{"formula": "SiC", "source": "experimental", "Vickers hardness [GPa]": 25.4}
{"formula": "Al2O3 (R-3c, ceramic, α (corundum), 500 g load, >99.7% purity, without MgO, density 3.6-3.85 g/cm3, 298 K)", "source": "experimental", "Vickers hardness [GPa]": 16.3}